Experimental results

formula & method & bond length [Å] \\
\hline
TiO2 (α-PbO2 type, shorter of two distances, 4 bonds, for Ti-O) & experiment & 1.9 \\